Measured properties

Task: give the experimental result for NbC (cubic, 298 K).
Answer: formation enthalpy -138.1 kJ/mol

Task: give the experimental result for Sb2S3 (Pnma, D5_8 type, 298 K).
Answer: formation enthalpy -141.8 kJ/mol

Q: What formation enthalpy has been measured for PrBr3 (298.15 K)?
A: -891.2 kJ/mol.

Q: What formation enthalpy has been measured for ZnCO3 (hexagonal, 298 K)?
A: -818 kJ/mol.

Task: give the experimental result for Re2O7 (orthorhombic, 298 K).
Answer: formation enthalpy -1248.5 kJ/mol

Task: give the experimental result for HgO (298 K).
Answer: formation enthalpy -90.8 kJ/mol

Q: What formation enthalpy has been measured for BaO2 (I4/mmm, tetragonal, 298 K)?
A: -630 kJ/mol.

Task: give the experimental result for Pt3O4.
Answer: formation enthalpy -171 kJ/mol

Q: What formation enthalpy has been measured for Sn(OH)2 (298 K)?
A: -579 kJ/mol.

Q: What formation enthalpy has been measured for CeN (Fm-3m, rock salt)?
A: -326 kJ/mol.

Q: What formation enthalpy has been measured for SnS (298 K)?
A: -100 kJ/mol.

Q: What formation enthalpy has been measured for CaSiO3 (wollastonite, 298 K)?
A: -1634.1 kJ/mol.

Q: What formation enthalpy has been measured for AlOOH (boehmite, 298.15 K)?
A: -995.5 kJ/mol.

Q: What formation enthalpy has been measured for RuO4 (298 K)?
A: -239.48 kJ/mol.

Q: What formation enthalpy has been measured for ZrC (fcc metal sublattice, 298 K)?
A: -197 kJ/mol.

Q: What formation enthalpy has been measured for HfC (Fm-3m, NaCl type)?
A: -219 kJ/mol.